Values from experiment

In (at 0.90 of melting temperature, for In) | measured | diffusion coefficient 8e-11 cm²/s
Pd0.36Au0.42Ag0.22 (partial (direct) coefficient in ternary alloy, Pd as dependent component, for Au, 898 K) | measured | diffusion coefficient 1.85e-13 cm²/s
Li0.7Ni0.8Co0.15Al0.05O2 (film, chemical diffusion, maximum versus Li content, for Li) | measured | diffusion coefficient 1e-10 cm²/s
CoO (self-diffusion, Co-deficient, O2 pressure 435.698 hPa, for Co, 1273 K) | measured | diffusion coefficient 2.3e-09 cm²/s
Si (self-diffusion, near the melting point, for Si) | measured | diffusion coefficient 9e-12 cm²/s
Si (for B, 1473 K) | measured | diffusion coefficient 4e-12 cm²/s
AlN (approximate, substitutional impurity, for O, 1723 K) | measured | diffusion coefficient 5e-14 cm²/s
ZnSe (for In, 1213 K) | measured | diffusion coefficient 2e-12 cm²/s
Co1.11Fe1.89O4 (self-diffusion, depends on oxygen pressure, for Co, 1453 K) | measured | diffusion coefficient 1.6e-10 cm²/s
HgSe (interdiffusion, chalcogen saturated, extrapolated to pure compound, for Cd, 723 K) | measured | diffusion coefficient 7e-11 cm²/s
Al (at melting point, for Si, 933 K) | measured | diffusion coefficient 5e-08 cm²/s
Pu (polycrystal, δ, for Ag, 695 K) | measured | diffusion coefficient 1.08e-10 cm²/s